Values from experiment

As measured, Re (P63/mmc, hcp, 295 K) is found to have a resistivity of 19 μΩ cm. As measured, Au0.448Pd0.552 (60 wt% Au, 100 K) is found to have a resistivity of 25 μΩ cm. C (polycrystal, graphite, pyrolytic graphite, highly oriented, in the basal plane) was studied experimentally, and its resistivity equals 479 μΩ cm. Co (electrical conductivity) was studied experimentally, and its resistivity equals 5.9 μΩ cm. Cs (conductivity, solid, 300 K) was studied experimentally, and its resistivity equals 22 μΩ cm. As measured, Pd (fcc, conductivity, 273 K) is found to have a resistivity of 10 μΩ cm. C (polycrystal, graphite, highly oriented pyrolytic graphite, in the basal plane, 298 K) was studied experimentally, and its resistivity equals 40 μΩ cm. Ba (293 K) was studied experimentally, and its resistivity equals 36 μΩ cm.